Values from experiment

| composition | optical gap [eV], experimental |
|---|---|
| Bi3.75Nd0.25Ti3O12 (film) | 3.56 |